Laboratory data

Researchers measured Ag3SbS3 (pyrargyrite, natural mineral, specific gravity) and found that its density is 5.89 g/cm³.
When Bi3Ru3O11 (Pn-3, Bi3GaSb2O11 type, directly measured, not X-ray density) is measured, the density is 8.8 g/cm³.
Researchers measured Na2MoTe4O12 (C2/c, calculated from X-ray cell) and found that its density is 5.086 g/cm³.
Researchers measured TlCl2 (I41/a, scheelite type) and found that its density is 4.64 g/cm³.
Researchers measured Pu (ε, phase stable 478-670 C) and found that its density is 16.51 g/cm³.
Researchers measured IrS2 (Pnma, 300 K) and found that its density is 8.43 g/cm³.
When K2SO4Fe2(SO4)3(H2O)24 is measured, the density is 1.806 g/cm³.
Researchers measured In1.8Sb0.2S3 (trigonal, γ-In2S3 type) and found that its density is 4.8 g/cm³.
Researchers measured Pb2Cu(CrO4)(PO4)(OH) (vauquelinite) and found that its density is 6.16 g/cm³.
Researchers measured U6Co and found that its density is 17.7 g/cm³.
Researchers measured NH4Fe(SO4)2(H2O)12 (alum, 298 K) and found that its density is 1.71 g/cm³.
Researchers measured ZrSiO4 (zircon, approximate theoretical density) and found that its density is 4.5 g/cm³.
When CeTbPbSi2S8 (trigonal, calculated from X-ray cell) is measured, the density is 4.491 g/cm³.
When KNO3 (nitre, specific gravity of natural mineral) is measured, the density is 2.1 g/cm³.
When SmI3 (R-3) is measured, the density is 5.1 g/cm³.
Researchers measured Ba(MnO4)2 (Fddd) and found that its density is 3.77 g/cm³.
Researchers measured ScPO4 (pretulite, calculated from X-ray cell) and found that its density is 3.71 g/cm³.
When Be (polycrystal, commercial sheet) is measured, the density is 1.85 g/cm³.
When Bi0.95Lu0.05FeO3 (ceramic, rhombohedral perovskite, X-ray density, nominal composition) is measured, the density is 8.34 g/cm³.
Researchers measured Ga1.75In0.25Se3 (F-43m, sphalerite) and found that its density is 5.27 g/cm³.
Researchers measured Mo6Br12(H2O)2 (I4/m, tetragonal) and found that its density is 4.995 g/cm³.
When K2CuCl4(H2O)2 (P42/mnm, mitscherlichite, natural crystals, specific gravity) is measured, the density is 2.418 g/cm³.
When CaZrSi3O9(H2O)2 (calcium catapleiite, calculated from cell) is measured, the density is 2.79 g/cm³.
Researchers measured Ga2O3 (R-3c, α (corundum type), 297 K) and found that its density is 6.4762 g/cm³.